composition & method & magnetic anisotropy constant [MJ/m³] \\
\hline
BaFe12O19 (293 K) & experiment & 0.32 \\
Mn0.8Fe2.2O4 (90 K) & experiment & -0.003 \\
NiFe2O4 (bulk sample, 290 K) & experiment & -0.0067 \\
Ni0.7885Fe0.1993Mo0.0122 (K1, annealed, 298 K) & experiment & -0.00033 \\
Fe0.6Co0.4 (K1, 293 K) & experiment & 0.0045 \\
Co0.04Fe2.96O4 (Fd-3m, spinel, K1, 300 K) & experiment & 0.03 \\
Fe2B (tetragonal, 293 K) & experiment & -0.43 \\
BaCo1.5Fe16.5O27 (hexagonal, K1, 77 K) & experiment & -0.498 \\
CuFe2O4 (cubic ferrite, 77 K) & experiment & -0.021 \\
La2Co14B (4.2 K) & experiment & -1.4 \\
MnFe2O4 (K1, typical value) & experiment & -0.004 \\
Y2Fe14B (total uniaxial anisotropy energy, 298 K) & experiment & 1 \\